## Cu3Al4(PO4)3(OH)9(H2O)4 (zapatalite, tetragonal)
Experimental results
unit cell: a = 15.223 Å, c = 11.518 Å

## Ag0.885Sn0.115 (Fm-3m, fcc (A1), solid solution at solubility limit)
Experimental results
unit cell: a = 4.13 Å

## Li2MnO3 (monoclinic)
Experimental results
unit cell: a = 4.921 Å

## MgZn2 (P63/mmc, C14)
Experimental results
unit cell: a = 5.223 Å, c = 8.566 Å

## BePd (Pm-3m, CsCl type)
Experimental results
unit cell: a = 2.81 Å

## CaNi0.33Nb0.67O3 (perovskite, cubic or pseudocubic cell)
Experimental results
unit cell: a = 3.89 Å

## Nb0.50Zr0.40Hf0.10 (bcc β solid solution, cold-worked wire, nominal composition)
Experimental results
unit cell: a = 3.438 Å

## NaNbO3 (ceramic, orthorhombic perovskite, Pbma, 298 K)
Experimental results
unit cell: a = 5.564 Å, b = 5.502 Å, c = 15.508 Å

## MnS (P63mc, wurtzite, red form)
Experimental results
unit cell: a = 3.986 Å, c = 6.44 Å

## TiAl2 (I41/amd, HfGa2 type)
Experimental results
unit cell: a = 3.976 Å, c = 24.36 Å

## Sr(H2O)6Br2 (P321)
Experimental results
unit cell: a = 8.21 Å, c = 4.15 Å

## YPdTl (P-62m, Fe2P type)
Experimental results
unit cell: a = 7.748 Å, c = 3.751 Å

## Sb5O7I (P-6, 2HA, high-temperature phase, above the transition)
Experimental results
unit cell: a = 6.78 Å, c = 12.86 Å

## KNbO3 (Pm-3m, cubic perovskite)
Experimental results
unit cell: a = 4.007 Å

## La1.85Sr0.15CuO4 (I4/mmm, tetragonal, 300 K)
Experimental results
unit cell: a = 3.775 Å

## Cu(OH)IO3 (salesite)
Experimental results
unit cell: a = 4.78 Å, b = 10.77 Å, c = 6.7 Å

## LuCrB4 (298 K)
Experimental results
unit cell: a = 5.883 Å

## Li2FeSiO4 (orthorhombic Cmma)
Experimental results
unit cell: a = 10.66 Å, b = 12.54 Å, c = 5.02 Å

## MoS2 (P63/mmc, molybdenite type (C7))
Experimental results
unit cell: a = 3.16 Å, c = 12.32 Å

## BaAl2Si3O10(H2O)4 (edingtonite)
Experimental results
unit cell: a = 9.55 Å, b = 9.665 Å, c = 6.523 Å

## Au2Bi (cubic (maldonite))
Experimental results
unit cell: a = 7.958 Å

## Ca4La6Si4P2O26 (P63/m, apatite)
Experimental results
unit cell: a = 9.62 Å, c = 7.07 Å

## Cu2ZnGeSe4 (tetragonal)
Experimental results
unit cell: a = 5.61 Å

## Pb4Sb6S13 (robinsonite, triclinic)
Experimental results
unit cell: a = 16.49 Å

## Sm26(Ni0.65Ga0.35)17 (Sm26(Co0.65Ga0.35)17 type)
Experimental results
unit cell: a = 11.96 Å, c = 15.17 Å

## Pd5InAs (tetragonal)
Experimental results
unit cell: a = 3.966 Å, c = 6.931 Å

## RhO2 (P42/mnm, rutile)
Experimental results
unit cell: a = 4.486 Å, c = 3.088 Å

## K2Pb2O3 (I213, cubic)
Experimental results
unit cell: a = 8.42 Å

## NaAlSi3O8 (low albite (triclinic, ordered))
Experimental results
unit cell: a = 8.14 Å, b = 12.79 Å, c = 7.16 Å

## K4Ni(NO2)6 (J2_1 or related)
Experimental results
unit cell: a = 10.51 Å

## Mg(NH3)6Br2 (K2PtCl6 type)
Experimental results
unit cell: a = 10.47 Å

## Li (bcc, 293 K)
Experimental results
unit cell: a = 3.509 Å